Laboratory data

By experiment, one obtains for Al a density of 2700 kg/m³.
By experiment, one obtains for CuCl (γ, reference density of correlation) a density of 4140 kg/m³.
By experiment, one obtains for Ca(OH)2 a density of 2200 kg/m³.
By experiment, one obtains for Sn (I41/amd, β (white), 293 K) a density of 7310 kg/m³.
Measurements on CuSO4(H2O)5 (triclinic, 298 K) yield a density of 2280 kg/m³.
Measurements on Cu (average, cast-rolled, 298 K) yield a density of 8910 kg/m³.
Measurements on SiO2 (amorphous, gel-derived silica glass sintered at 1460 C) yield a density of 2200 kg/m³.
By experiment, one obtains for TaSi2 (hexagonal) a density of 9140 kg/m³.
By experiment, one obtains for Ca2Al2O5(H2O)7.5 (AFm, monoclinic) a density of 1940 kg/m³.
By experiment, one obtains for Na2SO4(H2O)10 (297 K) a density of 1480 kg/m³.
Measurements on GaFeO3 (Pna21) yield a density of 5330 kg/m³.
By experiment, one obtains for SiO2 (amorphous, film, deposited from TEOS) a density of 2200 kg/m³.
Measurements on MgSiO3 (R-3, ilmenite) yield a density of 3810 kg/m³.
Measurements on P (black, 293 K) yield a density of 2690 kg/m³.
Measurements on CO2 (solid, 198 K) yield a density of 1560 kg/m³.
By experiment, one obtains for Sn (bct, 293 K) a density of 7300 kg/m³.
Measurements on Al6Si2O13 (ceramic, mullite) yield a density of 3260 kg/m³.
Measurements on Sb (polycrystal, 100 K) yield a density of 6730 kg/m³.
By experiment, one obtains for Nd (293 K) a density of 7010 kg/m³.
Measurements on Ta2O5 (amorphous, film) yield a density of 7200 kg/m³.
Measurements on Al63Cu25Fe12 (icosahedral quasicrystal) yield a density of 4360 kg/m³.
By experiment, one obtains for HfC (Fm-3m, rock salt) a density of 12700 kg/m³.
Measurements on Al2O3 (γ (defect spinel)) yield a density of 3400 kg/m³.
By experiment, one obtains for Mg2SiO4 (Imma, wadsleyite (β spinel), high-pressure phase, value at zero pressure, 290 K) a density of 3470 kg/m³.
Measurements on Rb2S (298 K) yield a density of 2910 kg/m³.
By experiment, one obtains for NaF (used as constant at 10-17 K) a density of 2870 kg/m³.
Measurements on Ta (200 K) yield a density of 16600 kg/m³.
Measurements on Ca(OCl)2(H2O)3 yield a density of 2100 kg/m³.
By experiment, one obtains for In2TiO5 (Pnma) a density of 6280 kg/m³.
Measurements on LaCl3 (298 K) yield a density of 3840 kg/m³.
By experiment, one obtains for BaTiO3 (tetragonal 4mm) a density of 6020 kg/m³.
Measurements on W2C (P63/mmc, Fe2N type) yield a density of 17300 kg/m³.